Laboratory data

compound, source, Poisson's ratio
TiZrHfBeCuNi (amorphous), measured, 0.35
NaBr (Fm-3m), measured, 0.26
"LiCl (Fm-3m, rock salt, Hill average of single-crystal constants, 300 K)", measured, 0.22
"B2O3 (amorphous, glass)", measured, 0.27
"ZrSiO4 (zircon (metamict), metamict, radiation-damaged; Hill average, 298 K)", measured, 0.3
Si (wafer substrate), measured, 0.27
"Al2O3 (ceramic, nominal 99.5% Al2O3, specific gravity 3.89, 298 K)", measured, 0.22
Mg (hcp), measured, 0.31
Ti2SC, measured, 0.16
Pt, measured, 0.4
Al (fcc), measured, 0.34
ZrB2, measured, 0.16
Ni (Fm-3m), measured, 0.3
"CsCdF3 (Pm-3m, cubic perovskite, Hill average of single-crystal elastic constants, 298 K)", measured, 0.31
"SiO2 (amorphous, silica glass, 293 K)", measured, 0.17
Au5Sn, measured, 0.4
"AlN (ceramic, hexagonal)", measured, 0.25
Nb (298 K), measured, 0.4
"SiO2 (amorphous, transparent fused silica)", measured, 0.17
Co56Ta9B35 (amorphous), measured, 0.32
GaP (along [100]), measured, 0.31
Nd (dhcp), measured, 0.28
"AlN (ceramic, hot pressed)", measured, 0.25
Dy2O3 (293 K), measured, 0.31